Experimental results

When PbU7O22(H2O)12 (vandendriesscheite, printed as specific gravity) is measured, the density is 5.45 g/cm³.